Reported measurements

According to lab measurements, SiO2 (amorphous, film, thermally grown) has a band gap of 9.1 eV.
According to lab measurements, Bi2Ti2O7 has a band gap of 3.0 eV.
According to lab measurements, CuBr (F-43m, zinc blende, 300 K) has a band gap of 2.91 eV.
In the laboratory, BiCuSeO (P4/nmm, ZrCuSiAs type, approximate value, pristine compound) shows a band gap of 0.8 eV.
According to lab measurements, SiC (R3m, 15R, indirect, exciton gap) has a band gap of 2.99 eV.
In the laboratory, CsGaSnS4 (β, cubic) shows a band gap of 2.92 eV.
In the laboratory, Se (trigonal, indirect) shows a band gap of 1.9 eV.
According to lab measurements, Te3Cl2 (electrical conductivity vs temperature) has a band gap of 1.35 eV.
According to lab measurements, Al2Te3 (P63mc, hexagonal) has a band gap of 2.3 eV.
According to lab measurements, Sn24P19.3Br8 (298 K) has a band gap of 0.14 eV.
According to lab measurements, BiOF has a band gap of 3.4 eV.
According to lab measurements, AlAs (298 K) has a band gap of 2.16 eV.
According to lab measurements, Cs2AgBiBr6 (cubic) has a band gap of 1.95 eV.
According to lab measurements, InAs (at 0 or 4 K, 4 K) has a band gap of 0.4 eV.
In the laboratory, CuAlS2 (I-42d, chalcopyrite, direct) shows a band gap of 3.5 eV.
In the laboratory, PbBi8Se13 shows a band gap of 0.43 eV.
In the laboratory, CsH (at zero pressure) shows a band gap of 4.4 eV.
In the laboratory, HgS (α (cinnabar), direct, 4.2 K) shows a band gap of 2.27 eV.
According to lab measurements, Bi2FeVO7 (tetragonal) has a band gap of 2.22 eV.
In the laboratory, GaSb shows a band gap of 0.71 eV.
According to lab measurements, GeS (Pnma, orthorhombic, direct) has a band gap of 1.65 eV.
According to lab measurements, SnS2 (indirect allowed) has a band gap of 2.07 eV.
According to lab measurements, SnS2 (indirect, n-type) has a band gap of 2.2 eV.
According to lab measurements, NaCl has a band gap of 8.8 eV.
According to lab measurements, Cu2ZnSiS4 (orthorhombic, wurtzite-derived) has a band gap of 3.25 eV.
According to lab measurements, Mg3N2 (Ia-3, anti-bixbyite) has a band gap of 2.8 eV.
According to lab measurements, CuAlSe2 (A exciton series limit, low temperature, exciton reflectivity, 10 K) has a band gap of 2.85 eV.
In the laboratory, CuAlS2 (continuum limit of Γ4 exciton series, E parallel to c, excitonic reflectivity, 10 K) shows a band gap of 3.58 eV.
According to lab measurements, U3F12(H2O) (Cm) has a band gap of 3.8 eV.
According to lab measurements, ZnO (direct, optical) has a band gap of 3.4 eV.
According to lab measurements, AlAs (zero-temperature limit, 0 K) has a band gap of 2.3 eV.
In the laboratory, GaSb (F-43m, zinc blende, direct, 300 K) shows a band gap of 0.73 eV.